{"formula": "CrBr3 (for Cr-Br)", "source": "experimental", "bond length [Å]": 2.54}
{"formula": "Si2N2O (Cmc21, orthorhombic, longest of three Si-N bonds, for Si-N)", "source": "experimental", "bond length [Å]": 1.75}
{"formula": "PuSi2 (P6/mmm, β, AlB2 type, Si-deficient, composition near Pu2Si3, for Pu-Si)", "source": "experimental", "bond length [Å]": 3.03}
{"formula": "K6LiFe23S26Cl (Pm-3m, djerfisherite, shorter of two K-S sets, for K-S)", "source": "experimental", "bond length [Å]": 3.31}
{"formula": "K2Mo8O16 (Mo(2)-O(1), distorted clusters, for Mo-O)", "source": "experimental", "bond length [Å]": 2.042}
{"formula": "Nd0.5Ca0.5MnO3 (charge-ordered, short bond in ab plane, for Mn-O, along [-110], 10 K)", "source": "experimental", "bond length [Å]": 1.881}
{"formula": "Ti (β, for Ti-Ti)", "source": "experimental", "bond length [Å]": 2.86}
{"formula": "Mg2SiO4 (Pnma, forsterite, average over SiO4 tetrahedron, for Si-O)", "source": "experimental", "bond length [Å]": 1.634}
{"formula": "V3O5 (P2/c, low-temperature monoclinic, V(12)-O(12), for V-O, 298 K)", "source": "experimental", "bond length [Å]": 1.8912}
{"formula": "Fe2GeS4 (olivine, mean octahedral M-X distance, for Fe-S)", "source": "experimental", "bond length [Å]": 2.534}
{"formula": "SrS (for Sr-S)", "source": "experimental", "bond length [Å]": 3}
{"formula": "FeS2 (Pa-3, pyrite, for S-S)", "source": "experimental", "bond length [Å]": 2.17}
{"formula": "Ba2CuO2I (P21/m, for Cu-O)", "source": "experimental", "bond length [Å]": 1.8}
{"formula": "P4S3 (Pnma, orthorhombic, mean, for P-S)", "source": "experimental", "bond length [Å]": 2.09}
{"formula": "Se (α-Se8, within the molecule, for Se-Se)", "source": "experimental", "bond length [Å]": 2.34}
{"formula": "Ga (Cmce, α, for Ga-Ga, 293 K)", "source": "experimental", "bond length [Å]": 2.465}